Values from experiment

formula & method & refractive index \\
\hline
CaCuSi4O10 (at 589 nm, tetragonal, in the basal plane) & experiment & 1.6 \\
Te (at 5300 nm, trigonal (32), in the basal plane, 293 K) & experiment & 4.9 \\
GaAs (F-43m, at 10600 nm, zincblende) & experiment & 3.3 \\
SiO2 (at 589 nm, β-quartz, in the basal plane, 1038 K) & experiment & 1.5 \\
K2CrO4 (at 589 nm, tarapacaite, middle principal value) & experiment & 1.7 \\
Zn (at 265 nm, along c) & experiment & 0.24 \\
BaB2O4 & experiment & 1.7 \\
LiInS2 (at 650 nm, as-grown, least principal value) & experiment & 2.2 \\
K2S2O6 (at 589 nm, trigonal, along c) & experiment & 1.5 \\
NaCl (Fm-3m, at 656.3 nm, rock salt, 291 K) & experiment & 1.5 \\
NaCa3(CO3)2F3(H2O) (at 589 nm, least principal value) & experiment & 1.5 \\
Ge (film, at 2500 nm, indicative, varies with preparation) & experiment & 4.5 \\
RbTiOAsO4 (at 1064 nm, least principal value, 293 K) & experiment & 1.8 \\
Hf (at 488 nm, in the basal plane) & experiment & 2.6 \\
CaCO3(H2O)6 (at 589 nm, monoclinic, greatest principal value) & experiment & 1.5 \\
BaB2O4 (at 532 nm, β, in the basal plane) & experiment & 1.7 \\
CaTh(PO4)2(H2O) (P6222, at 589 nm, brockite, natural mineral, minor rare earths and carbonate, in the basal plane) & experiment & 1.7 \\
TiO2 (I41/amd, at 589 nm, anatase, mean index, pigment) & experiment & 2.5 \\
CaWO4 (I41/a, at 589 nm, scheelite) & experiment & 1.9 \\
SiO2 (amorphous, at 589 nm, fused silica) & experiment & 1.5 \\
TiO2 (P42/mnm, at 1000 nm, rutile, along c) & experiment & 2.7 \\
Sb2O3 (at 589 nm, valentinite, middle principal value) & experiment & 2.4 \\
TiO2 (I41/amd, anatase, pigment) & experiment & 2.5 \\
H4K2Al3(PO4)5(H2O)11 (at 589 nm, middle principal value) & experiment & 1.5 \\